Reported measurements

Ni (99.98% Ni commercial grade, 273 to 373 K) was studied experimentally, and its linear thermal expansion coefficient equals 13 10⁻⁶/K. As measured, TiB2 (P6/mmm) is found to have a linear thermal expansion coefficient of 6.6 10⁻⁶/K. BeO (ceramic, 99.6% pure, 298 to 673 K) was studied experimentally, and its linear thermal expansion coefficient equals 8 10⁻⁶/K. MgTiO3 (along c) was studied experimentally, and its linear thermal expansion coefficient equals 12 10⁻⁶/K. As measured, Sn (I41/amd, β (body-centered tetragonal), 300 K) is found to have a linear thermal expansion coefficient of 24 10⁻⁶/K. ThO2 (mean) was studied experimentally, and its linear thermal expansion coefficient equals 9.2 10⁻⁶/K. ZrW2O8 (ceramic, cubic, average across the structural transition, ambient to 500 C) was studied experimentally, and its linear thermal expansion coefficient equals -6.3 10⁻⁶/K. BaTi4O9 (300 to 1000 K) was studied experimentally, and its linear thermal expansion coefficient equals 8.7 10⁻⁶/K. As measured, Cd (293 to 373 K) is found to have a linear thermal expansion coefficient of 28 10⁻⁶/K. SrWO4 (I41/a, powder, scheelite, along c, 303 K) was studied experimentally, and its linear thermal expansion coefficient equals 13 10⁻⁶/K. As measured, ZnSe (F-43m, zincblende) is found to have a linear thermal expansion coefficient of 7.6 10⁻⁶/K. Mo5Si3 (tetragonal) was studied experimentally, and its linear thermal expansion coefficient equals 6.7 10⁻⁶/K.